Experiments find that HgS (at 633 nm, cinnabar, r41, unclamped) has a Pockels coefficient of 1.55 pm/V.